| formula | bond length [Å], lab-measured |
|---|---|
| Ni4B3 (monoclinic mC28, shortest, B(1)-B(2), for B-B) | 1.9 |
| CoSbS (Pmn21, marcasite type (costibite), shortest of three, for Co-S, 298 K) | 2.3 |
| ZnS (not zinc blende structure, for Zn-S) | 2.4 |
| SrZrO3 (perovskite, for Sr-O) | 2.9 |